formula, source, saturation moment per atom [μB]
"Ti0.95Fe0.05O2 (I41/amd, film, anatase, vacuum annealed, oxygen deficient, on sapphire)", measured, 0.0077
"MnNiSi0.4Ge0.6 (at 21.6 kOe, 4.2 K)", measured, 0.97
"Sm3Fe24.0Cr5.0H4.2 (C2/m, powder, 298 K)", measured, 0.9
"Mn5Ge3 (P63/mcm, D8_8, 0 K)", measured, 1.6
"NaNiF3 (weak ferromagnetic moment of canted antiferromagnet, 77 K)", measured, 0.012
"Sm3Fe26.7V2.3 (C2/m, powder, 4.2 K)", measured, 1.3
Sc3In, measured, 0.03
MnB (0 K), measured, 0.96
"MnAs (P63/mmc, NiAs type, extrapolated to 0 K, 0 K)", measured, 1.7
"Rh0.8Co1.2MnSn (Fm-3m, L2_1 Heusler)", measured, 1.2
"Sr2IrO4 (K2NiF4 type, weak ferromagnetism of canted antiferromagnet)", measured, 0.02
"La0.67Sr0.33MnO3 (approximate, printed per Mn ion)", measured, 0.72
"Ni (saturation, extrapolated to 0 K)", measured, 0.61
"Y3Fe5O12 (Ia-3d, garnet, 0 K)", measured, 0.25
"YFe2 (crystalline compound, 4.2 K)", measured, 0.93
"MgFe2O4 (spinel, per unit cell, partially inverse spinel)", measured, 0.16